Experimental results

compound & method & linear thermal expansion coefficient [10⁻⁶/K] \\
\hline
Sb (293 to 373 K) & experiment & 9.6 \\
(ZrO2)0.97(Y2O3)0.03 (ceramic, approximate value, >98% dense, 293 to 1273 K) & experiment & 11 \\